Measured properties

composition, source, optical gap [eV]
"Bi12GeO20 (absorption edge, approximate)", experimental, 3.0
"MnO (UV absorption, 300 K)", experimental, 3.6
"In2Se3 (β, optical, 300 K)", experimental, 1.25
"TiO2 (anatase, UV-Vis absorption)", experimental, 3.2